Going from Pb2Pd(SeO3)2Cl2 to NbCl5, the band gap rises from 1.96 eV to 2.7 eV.